Experimental results

Task: give the experimental result for Y4Si3S12 (trigonal, X-ray density).
Answer: density 3.5 g/cm³